Researchers measured Bi2.2Sr1.8Ca1.05Cu2.1199Li0.0301O8 and found that its superconducting temperature is 89 K.
Researchers measured Ti0.5Zr0.5 (P63/mmc, A3) and found that its superconducting temperature is 1.6 K.
When Bi2Sr2Ca2Cu3O10 (Bi2223, tunnelling sample) is measured, the superconducting temperature is 95 K.
When Ba0.6K0.4BiO3 is measured, the superconducting temperature is 34 K.
When Nb3Ge0.9Si0.1 (Pm-3n, film, A15) is measured, the superconducting temperature is 20 K.
When EuBa2Cu3O7 (orthorhombic YBa2Cu3O7 type, zero resistance, oxygen content 7-y) is measured, the superconducting temperature is 94 K.
Researchers measured Hg (solid, separated isotopes, mean mass number 202.1) and found that its superconducting temperature is 4.2 K.
Researchers measured Sr0.17Bi2Se3 (zero resistance, zero field, nominal composition) and found that its superconducting temperature is 2.6 K.
Researchers measured Bi (amorphous, film, approximate; vapour-quenched onto cryogenic substrate) and found that its superconducting temperature is 6 K.
When YBa2Cu3O6.88 is measured, the superconducting temperature is 90 K.
When UCoGe is measured, the superconducting temperature is 0.5 K.
When Mo0.63N0.37 (film, cubic, onset, about 37 at.% N, transition width 0.4 K) is measured, the superconducting temperature is 11 K.
Researchers measured Er0.55La0.45Ba2Cu3O7 (ceramic, orthorhombic, oxygen content not determined, O7 nominal) and found that its superconducting temperature is 81 K.
Researchers measured V3Ga (argon-quenched from 1250 °C) and found that its superconducting temperature is 14 K.
Researchers measured Nb (bcc) and found that its superconducting temperature is 9.2 K.
Researchers measured Al (cubic) and found that its superconducting temperature is 1.2 K.
When YPd2B2C (I4/mmm, LuNi2B2C type) is measured, the superconducting temperature is 23 K.
Researchers measured Mo6Se7I (R-3, Chevrel) and found that its superconducting temperature is 7.6 K.
When Li0.45NbO2 (powder, onset, partial superconducting volume fraction) is measured, the superconducting temperature is 5.5 K.
When B4Rh4Tm (B4LuRh4 type) is measured, the superconducting temperature is 5.4 K.
When Ba(Fe0.92Co0.08)2As2 is measured, the superconducting temperature is 24 K.
Researchers measured GePt (Pnma, B31) and found that its superconducting temperature is 0.4 K.
When Ti45Nb40Si12B3 (amorphous) is measured, the superconducting temperature is 5.4 K.
Researchers measured Nb0.056Mo0.209Re0.294Ru0.344Rh0.097 (hcp) and found that its superconducting temperature is 5.5 K.
Researchers measured YBa2(Cu0.975Zn0.025)3O7 (orthorhombic YBa2Cu3O7 type) and found that its superconducting temperature is 55 K.
Researchers measured WB and found that its superconducting temperature is 4.3 K.
When Mo6Se8 (R-3, Chevrel) is measured, the superconducting temperature is 6.4 K.
When PrTi2Al20 (approximate, ambient pressure) is measured, the superconducting temperature is 0.2 K.
When Hg0.9Re0.1Ba2Ca2Cu3O8 (film, 1223, transition width about 3 K) is measured, the superconducting temperature is 130 K.
When Ag0.69Al0.31 is measured, the superconducting temperature is 0.12 K.
Researchers measured W (bulk) and found that its superconducting temperature is 0.015 K.
When SmBa2Cu3O7 (Sm-123, oxygen content 7+x) is measured, the superconducting temperature is 94 K.